Reported measurements

composition, source, band gap [eV]
Ba2.67La0.33Sn0.67Bi2.33Se8 (orthorhombic), experimental, 0.52
Si (295 K), experimental, 1.11
GaSb (0 K), experimental, 0.81
"SiC (P63mc, 4H, extrapolated to 0 K, 0 K)", experimental, 3.26